Experimental results

composition & method & stacking-fault energy [J/m²] \\
\hline
Pd (intrinsic) & experiment & 0.18 \\
SiC (6H, basal plane) & experiment & 0.0025 \\
Al (fcc) & experiment & 0.18 \\
Al ((111) face, intrinsic fault) & experiment & 0.14 \\
Ag (intrinsic stacking fault) & experiment & 0.017 \\
Cu0.7Zn0.3 & experiment & 0.01 \\
Cu0.95Zn0.05 & experiment & 0.05 \\
InP (intrinsic fault, approximate) & experiment & 0.018 \\
CdTe (F-43m, sphalerite) & experiment & 0.0097 \\